Reported measurements

compound & method & band gap [eV] \\
\hline
GdF3 (film) & experiment & 11.0 \\
SiO2 (indirect) & experiment & 9.0 \\
Ba2SnSe3F2 (orthorhombic) & experiment & 2.49 \\
BN (F-43m, zincblende, indirect, 300 K) & experiment & 6.4 \\
CdSe (film, approximate value, polycrystalline film, 300 K) & experiment & 1.8 \\
CuGaSe2 & experiment & 1.68 \\
CrOCl (Pmmn, bulk) & experiment & 2.8 \\
Se (gray (trigonal), optical absorption, 300 K) & experiment & 1.8 \\
CuInS2 (direct, 298 K) & experiment & 1.53 \\
In0.5Ga0.5As (approximate value) & experiment & 0.8 \\
ZrSe2 & experiment & 1.2 \\
Cu2SiS3 & experiment & 2.56 \\
GeS (direct, E parallel to a, along a, 300 K) & experiment & 1.65 \\
Cd0.291Hg0.709Se (F-43m, zincblende, extrapolated from temperature dependence of band-to-band emission, photoluminescence, 4.2 K) & experiment & 0.27 \\
FeS & experiment & 0.1 \\
CdO (film, indirect, 0.6 um thick film, optical absorption) & experiment & 0.95 \\
GaAs (n-type, 298 K) & experiment & 1.43 \\
In0.7Ga0.3As & experiment & 0.58 \\
AlN (P63mc, wurtzite, direct, extrapolated to 0 K, 0 K) & experiment & 6.25 \\
LuRhO3 (perovskite, approximate) & experiment & 2.2 \\
Ga0.04In0.96As (direct; n-type, n = 1-4e17 cm-3, optical absorption, 300 K) & experiment & 0.36 \\
SrIn2O4 (powder) & experiment & 3.6 \\
CuGaS2 (I-42d, chalcopyrite, 77 K) & experiment & 2.5 \\
(In0.60Ga0.40)2O3 (film, PLD film) & experiment & 4.2 \\
Hg3Te2Br2 (cubic) & experiment & 2.7 \\
CoGa2O4 (Fd-3m, spinel) & experiment & 3.55 \\
BiTeBr (CdI2 type, approximate) & experiment & 0.6 \\
CaF2 & experiment & 11.6 \\
GaF3 (rhombohedral) & experiment & 9.6 \\
GaP (F-43m, zincblende, 300 K) & experiment & 2.27 \\
SnTe (polycrystal, 8e+20 carriers per cm³, degenerate p-type, from fit to tunnelling conductance, tunnelling spectroscopy, 4.2 K) & experiment & 0.3 \\
BN (hexagonal, optical) & experiment & 5.89 \\